Values from experiment

| composition | melting point [°C], lab-measured |
|---|---|
| Cr3B4 (Immm, Ta3B4 type) | 2100 |
| La2Au (incongruent) | 665 |
| BeO (ceramic, 99.5% BeO, density 2.87 g/cm3) | 2570 |
| Au | 1062.2 |
| Mg2Si (Fm-3m, fluorite, congruent) | 1085 |
| AgInTe2 | 692 |
| InAlCl4 | 268 |
| HoAl (incongruent (peritectic decomposition)) | 1115 |
| K | 64 |
| TaB (orthorhombic) | 3090 |
| AgTlSe2 | 328 |
| KY(MoO4)2 | 980 |
| AlCl3 (at 2.5 atm) | 192.5 |
| LiH (Fm-3m, rock-salt, approximate value) | 680 |
| Hg3Tl2S4 (β, incongruent, peritectic decomposition) | 377 |
| MgAl2O4 | 2140 |